{"formula": "Fe (bcc, 293 K)", "source": "experimental", "density [g/cm³]": 7.87}
{"formula": "Ni (initial density of shock-wave sample)", "source": "experimental", "density [g/cm³]": 8.86}
{"formula": "Al2O3 (pore-free)", "source": "experimental", "density [g/cm³]": 4}
{"formula": "Mg(IO3)2(H2O)4 (monoclinic, 291.65 K)", "source": "experimental", "density [g/cm³]": 3.3}
{"formula": "Ag2BaGeS4 (tetragonal, calculated from X-ray cell)", "source": "experimental", "density [g/cm³]": 4.93}
{"formula": "HoLiF4 (I41/a, scheelite)", "source": "experimental", "density [g/cm³]": 5.7}
{"formula": "CdTe (F-43m, zincblende)", "source": "experimental", "density [g/cm³]": 5.87}
{"formula": "BaSiF6", "source": "experimental", "density [g/cm³]": 4.3}
{"formula": "Y1.5La1.5Si1.75Se7 (hexagonal, calculated from X-ray cell)", "source": "experimental", "density [g/cm³]": 5.3707}
{"formula": "SiC (ceramic, true specific gravity)", "source": "experimental", "density [g/cm³]": 3.21}
{"formula": "Sb2O4 (powder, specific gravity, heated at 740-830 C for 21 h)", "source": "experimental", "density [g/cm³]": 6.641}
{"formula": "LiCl(H2O) (tetragonal)", "source": "experimental", "density [g/cm³]": 1.78}
{"formula": "Ca5(PO4)3F (apatite, specific gravity of mineral)", "source": "experimental", "density [g/cm³]": 3.2}
{"formula": "Ag2S (I, hi-argentite, cubic, 873 K)", "source": "experimental", "density [g/cm³]": 6.68}
{"formula": "CoBr2 (hexagonal close-packed, 298 K)", "source": "experimental", "density [g/cm³]": 4.909}
{"formula": "As2S3 (amorphous)", "source": "experimental", "density [g/cm³]": 3.198}
{"formula": "ZrB2 (hexagonal, hP3)", "source": "experimental", "density [g/cm³]": 6.1}
{"formula": "Cu2Te (P6/mmm, hexagonal)", "source": "experimental", "density [g/cm³]": 7.27}
{"formula": "S (amorphous, 293 K)", "source": "experimental", "density [g/cm³]": 1.87}
{"formula": "CaGeO3 (wollastonite type)", "source": "experimental", "density [g/cm³]": 3.75}
{"formula": "CaTiO3 (perovskite, natural mineral, 2.2 wt% rare-earth oxides, 1.7% Fe2O3)", "source": "experimental", "density [g/cm³]": 4.03}
{"formula": "AsS (realgar, 298 K)", "source": "experimental", "density [g/cm³]": 3.59}
{"formula": "W1.17N (R-3m, film, δ_R^VI, X-ray density from approximate composition)", "source": "experimental", "density [g/cm³]": 13.6}
{"formula": "CuSc3Sn3Se11 (cubic, calculated from X-ray cell)", "source": "experimental", "density [g/cm³]": 5.3461}
{"formula": "Si (film, polycrystalline silicon)", "source": "experimental", "density [g/cm³]": 2.3}
{"formula": "BN (F-43m, zinc blende, calculated from X-ray data)", "source": "experimental", "density [g/cm³]": 3.48}
{"formula": "SrSO4", "source": "experimental", "density [g/cm³]": 4}
{"formula": "BaSO4 (Pnma, barite, listed as specific gravity)", "source": "experimental", "density [g/cm³]": 4.5}
{"formula": "ZnTe (286 K)", "source": "experimental", "density [g/cm³]": 5.54}
{"formula": "ZnO (P63mc, zincite)", "source": "experimental", "density [g/cm³]": 5.65}
{"formula": "H2O (ice, average value, from specific gravity)", "source": "experimental", "density [g/cm³]": 0.91}
{"formula": "Ir (293 K)", "source": "experimental", "density [g/cm³]": 22.41}